Values from experiment

formula	reflectance (measured) [%]
Cu (film, at 400 nm, freshly evaporated mirror coating)	47.5